Measured properties

When Al2SiO4F2 ((110) face, topaz, at 10 um indent diagonal) is measured, the Vickers hardness is 1130 kgf/mm².
Researchers measured MoNbTaTiV (Im-3m, bcc) and found that its Vickers hardness is 443 kgf/mm².
Researchers measured Mo0.975Pt0.025 (411 K) and found that its Vickers hardness is 435 kgf/mm².
When BeAl2O4 (chrysoberyl, 1573 K) is measured, the Vickers hardness is 600 kgf/mm².
Researchers measured Al2O3 (ceramic, sintered) and found that its Vickers hardness is 2200 kgf/mm².
When W (298 K) is measured, the Vickers hardness is 330 kgf/mm².
Researchers measured Al2O3 (R-3c, sapphire) and found that its Vickers hardness is 2500 kgf/mm².
Researchers measured Be (sintered) and found that its Vickers hardness is 320 kgf/mm².
Researchers measured Al2O3 (ceramic, medical grade, density 3.94 g/cm3, grain size 4.5 um) and found that its Vickers hardness is 1800 kgf/mm².
Researchers measured Mg3Si4O10(OH)2 (talc, 50 g load) and found that its Vickers hardness is 47 kgf/mm².
Researchers measured CoCrFeNiMo0.2 (polycrystal, fcc, as-cast, arc-melted, dendritic segregation) and found that its Vickers hardness is 279.1 kgf/mm².
When TiN (film, tool coating, representative value) is measured, the Vickers hardness is 2000 kgf/mm².
Researchers measured Mo0.966W0.034 (411 K) and found that its Vickers hardness is 105 kgf/mm².
Researchers measured UBe13 and found that its Vickers hardness is 1400 kgf/mm².
Researchers measured B6O (1 N load) and found that its Vickers hardness is 4500 kgf/mm².
When Al2O3 (R-3c, corundum, HV1, mean value) is measured, the Vickers hardness is 2800 kgf/mm².
When CuFeS2 (chalcopyrite, natural mineral, mean of reported values) is measured, the Vickers hardness is 203 kgf/mm².
Researchers measured SiC (load 0.05 kgf, 293 K) and found that its Vickers hardness is 3200 kgf/mm².
When Mo is measured, the Vickers hardness is 190 kgf/mm².
When CrN (Fm-3m, NaCl type, microhardness) is measured, the Vickers hardness is 1090 kgf/mm².
When UN is measured, the Vickers hardness is 455 kgf/mm².
Researchers measured Si3N4 (P63/m, (100) face, β, HV 0.025) and found that its Vickers hardness is 2100 kgf/mm².
Researchers measured Pd (electrodeposited) and found that its Vickers hardness is 350 kgf/mm².
When Ta2Be17 is measured, the Vickers hardness is 1120 kgf/mm².